Experimental results

When Li (extrapolated to 0 K, calorimetric, 0 K) is measured, the Debye temperature is 369 K.
When Ba8Ag3.4Ge41.5 (calorimetric) is measured, the Debye temperature is 214 K.
When Fe (polycrystal, coarse-grained) is measured, the Debye temperature is 467 K.
Researchers measured Ag (fcc, low-temperature limit, derived from elastic moduli, elastic) and found that its Debye temperature is 226 K.
When La (α, at 0 K, calorimetric) is measured, the Debye temperature is 150 K.
Researchers measured Hg (solid, Debye fit to heat capacity where Cv is about half the Dulong-Petit value, calorimetric) and found that its Debye temperature is 100 K.
When Bi6Cu2Se3.2Cl0.8O6 (polycrystal, elastic) is measured, the Debye temperature is 223 K.
Researchers measured CaF2 (approximate high-temperature limit, calorimetric) and found that its Debye temperature is 490 K.
When Pb (from elastic constants, T to 0 K, elastic) is measured, the Debye temperature is 105 K.
Researchers measured PbSe (elastic, 300 K) and found that its Debye temperature is 190 K.
When Ti4AlN2.9 (413 MAX phase, elastic) is measured, the Debye temperature is 762 K.
Researchers measured Sr (fcc) and found that its Debye temperature is 148 K.